Experiment gives GaAs a zone-centre LO phonon of 36.25 meV.

Experiment gives AlAs (300 K) a zone-centre LO phonon of 49.6 meV.

Experiments find that Al0.53In0.47As (InAs-like mode) has a zone-centre LO phonon of 29.4 meV.

Experiments find that GaAs (from replica of bound-exciton line) has a zone-centre LO phonon of 36.2 meV.

Experiments find that BN (F-43m, zincblende, approximate value) has a zone-centre LO phonon of 162 meV.

Experiment gives GaN a zone-centre LO phonon of 91 meV.

Experiment gives AlN a zone-centre LO phonon of 112.6 meV.

Experiment gives InSb a zone-centre LO phonon of 24.5 meV.

Experiments find that GaSb (approximate, from phonon replicas, 2 K) has a zone-centre LO phonon of 30 meV.

Experiment gives Ga0.5In0.5As (film, InAs-like mode, 300 K) a zone-centre LO phonon of 28.9 meV.

Experiments find that GaN (approximate, low temperature) has a zone-centre LO phonon of 92 meV.

Experiments find that GaN (low temperature, replica spacing) has a zone-centre LO phonon of 92 meV.